compound	zone-centre TO phonon (experimental) [meV]
GaAs0.65Sb0.35 (film, 77 K)	33